| compound | density [g/cm³], measured |
|---|---|
| Zn (distorted hcp) | 7.13 |
| Cr2N (hexagonal, theoretical (full) density) | 6.51 |
| Na2Mg(SO4)2(H2O)4 (P21/c, bloedite) | 2.25 |
| FeTiO3 (R-3, ilmenite) | 4.82 |
| Lu2SiO5 (Ce-doped) | 7.35 |
| La (γ) | 5.98 |
| Na2CO3 (specific gravity 60/60 F, 289 K) | 2.533 |
| Xe (solid, solid at melting point, 161.39 K) | 3.41 |
| PbBr2 (orthorhombic) | 6.63 |
| Ca2FeB2Si2O10 (P21/c, homilite, natural mineral, Fe0.90Mn0.03, slight OH) | 3.451 |
| Ba(AlO(OH)2)2 (Pbca, α) | 3.3 |
| FeCr2S4 (Fd-3m, spinel) | 3.83 |
| Mg1.56Fe0.44SiO4 (Pnma, olivine) | 3.51 |
| Fe (initial density of shock-compression sample) | 7.85 |
| TiO2 (P42/mnm, powder, rutile, X-ray density) | 4.25 |
| Cu2Al2.7B104 (R-3m, β-B structure type) | 2.64 |